{"formula": "HgSe (F-43m, zinc blende, diffraction, 298 K)", "source": "measured", "Debye temperature [K]": 93}
{"formula": "Al (Bloch-Grüneisen characteristic temperature from resistivity fit, resistivity)", "source": "measured", "Debye temperature [K]": 395}
{"formula": "Hg (solid, calorimetric)", "source": "measured", "Debye temperature [K]": 97}
{"formula": "Ir (elastic)", "source": "measured", "Debye temperature [K]": 414}
{"formula": "Ne (solid, low-temperature limit, from T^3 specific heat, calorimetric)", "source": "measured", "Debye temperature [K]": 75}
{"formula": "Cs", "source": "measured", "Debye temperature [K]": 41}
{"formula": "Mg (fit where Cv is about half the Dulong-Petit value, calorimetric)", "source": "measured", "Debye temperature [K]": 318}
{"formula": "Gd (elastic, 0 K)", "source": "measured", "Debye temperature [K]": 184}
{"formula": "Ti (from integration over measured phonon spectrum)", "source": "measured", "Debye temperature [K]": 360}
{"formula": "La2CuO4 (from T^3 term, calorimetric)", "source": "measured", "Debye temperature [K]": 460}
{"formula": "AgGaS2", "source": "measured", "Debye temperature [K]": 255}
{"formula": "NaCl (low-temperature value)", "source": "measured", "Debye temperature [K]": 310}